Experimental results

compound, source, band gap [eV]
"Ba8Ga16Sn30 (polycrystal, type-VIII clathrate, n-type, thermal gap from high-temperature transport, resistivity vs temperature fit)", experimental, 0.6
"HfSe2 (1T, indirect)", experimental, 1.1
"Al2O3 (film, as-deposited ALD film on (100) Si, photoconductivity threshold, 298 K)", experimental, 6.2
"Si (amorphous, film, hydrogenated (a-Si:H), 300 K)", experimental, 1.72
"Ti2O3 (R-3c, corundum, approximate, semiconducting phase below 390 K)", experimental, 0.2
"GaP (F-43m, zincblende, indirect, X valley, 0 K)", experimental, 2.34
Se (monoclinic), experimental, 2.1
"CdS (α, 300 K)", experimental, 2.42
"FeSi2 (orthorhombic, quasidirect)", experimental, 0.78
PbTe (298 K), experimental, 0.31
RbPb2Nb3O10, experimental, 2.6
"Pb0.88Sn0.12Te (Fm-3m, rocksalt, approximate value, 77 K)", experimental, 0.14
"Se (trigonal, direct, 300 K)", experimental, 1.8
AgGaSe2 (chalcopyrite), experimental, 1.8
"LiBr (Fm-3m, NaCl structure)", experimental, 7.95
"Ga0.68Al0.32As (direct, Schottky barrier photoresponse, 300 K)", experimental, 1.82